Reported measurements

By experiment, one obtains for Y(Rh0.5Ru0.5)4B4 (I41/acd, LuRu4B4 type, for B-B) a bond length of 1.4 Å. Measurements on KIO2F2 (Pca21, for I-F) yield a bond length of 1.9 Å.